Values from experiment

formula	Néel temperature (measured) [K]
DyAlO3	3.5
ErNiGe2 (Cmcm, CeNiSi2 type)	2.5
Dy3Al5O12	2.5
BiFeO3	645
MgV2O4 (cubic spinel)	45
Ce5Rh3 (upper of two transitions, second sublattice orders at 2.4 K)	4.2
PrBa2Cu3O6.35 (Pr sublattice ordering)	11
FeOOH (α (goethite))	367